Laboratory data

As measured, Pu (monoclinic, 298 K) is found to have a thermal conductivity of 0.067 W/(cm K). As measured, Al2O3 (sapphire, 973 K) is found to have a thermal conductivity of 0.11 W/(cm K). Al2O3 (ceramic, 99% pure, density 3.8 g/cm3, 673 K) was studied experimentally, and its thermal conductivity equals 0.1 W/(cm K). Bi2Te2.55Se0.45 (n-type, doped with J (iodine) or Te, 300 K) was studied experimentally, and its thermal conductivity equals 0.015 W/(cm K).